composition & method & activation energy of diffusion [kJ/mol] \\
\hline
KCl (for Cl, 770 to 1010 K) & experiment & 216 \\
Cu (fcc, self-diffusion, for Cu) & experiment & 206 \\
MnS (for Fe, 1253 to 1473 K) & experiment & 268 \\
WC (for W) & experiment & 585 \\
Pd (for H) & experiment & 22.1 \\
Fe0.95V0.05 (polycrystal, for V, 1273 to 1723 K) & experiment & 238.6 \\
Pb (for Hg, 466 to 573 K) & experiment & 95 \\
Ti (β, chemical diffusion, 90-95 at% Ti, for Co, 973 to 1123 K) & experiment & 207.2 \\